Measured properties

## YbGa2.64 (P6/mmm, AlB2-type superstructure)
Experimental results
unit cell: a = 13.025 Å, c = 8.36 Å